Measured properties

NiO (NaCl type, rhombohedrally distorted) | experimental | magnetic order antiferromagnetic
Pr0.6Ca0.4MnO3 (pseudo-CE-type, spins canted along c, charge/orbital ordered) | experimental | magnetic order antiferromagnetic
Fe (fcc, small coherent precipitates in fcc Cu matrix, very low temperature) | experimental | magnetic order antiferromagnetic
Mn3Zn0.93N | experimental | magnetic order antiferromagnetic
URu2Si2 (small-moment order, possibly secondary to hidden order) | experimental | magnetic order antiferromagnetic
Cs2CuBr4 (Pnma, incommensurate helical structure) | experimental | magnetic order antiferromagnetic
FeS (troilite, near stoichiometric) | experimental | magnetic order antiferromagnetic
MnO (manganosite) | experimental | magnetic order antiferromagnetic
NaV2O4 (calcium ferrite type, incommensurate spin-density wave most probable) | experimental | magnetic order antiferromagnetic
Rb0.82Mn(Fe(CN)6)0.94(H2O)1 (powder, low-temperature phase, orthorhombic) | experimental | magnetic order ferromagnetic
DyFeO3 (below the Morin temperature) | experimental | magnetic order antiferromagnetic
Fe3.2In0.8N (γ'-Fe4N type) | experimental | magnetic order ferromagnetic
CsMnF4 (at low temperature) | experimental | magnetic order ferromagnetic
TbAs (type II) | experimental | magnetic order antiferromagnetic
VOF (rutile) | experimental | magnetic order antiferromagnetic
RbCrCl3 | experimental | magnetic order antiferromagnetic
Ni1.5FeTi0.5O4 (spinel) | experimental | magnetic order ferrimagnetic
MnO2 (P42/mnm, rutile (β), proper screw spin structure along c) | experimental | magnetic order antiferromagnetic
PuH2.45 (β) | experimental | magnetic order ferromagnetic
CePt2In7 (I4/mmm, polycrystal, 2 K) | experimental | magnetic order antiferromagnetic
GdNiAl (Fe2P type) | experimental | magnetic order ferromagnetic
Co (Im-3m, film, bcc, epitaxially stabilised) | experimental | magnetic order ferromagnetic
Gd2Sn2O7 | experimental | magnetic order antiferromagnetic
YMn2Si2 | experimental | magnetic order antiferromagnetic
CuSeO4(H2O)5 | experimental | magnetic order antiferromagnetic
FeBO3 (canted, weak ferromagnetic moment in basal plane) | experimental | magnetic order antiferromagnetic
LaSr2Mn2O7 (A-type, largely replaces charge/orbital-ordered phase by 100 K) | experimental | magnetic order antiferromagnetic
V5O9 | experimental | magnetic order antiferromagnetic
RuSr2GdCu2O8 (G-type, Ru sublattice) | experimental | magnetic order antiferromagnetic
Mn1.46Ga0.54O3 | experimental | magnetic order antiferromagnetic
CuSiO3(H2O) (R-3, polycrystal, dioptase) | experimental | magnetic order antiferromagnetic
Rb2FeF4 (I4/mmm, K2NiF4 type) | experimental | magnetic order antiferromagnetic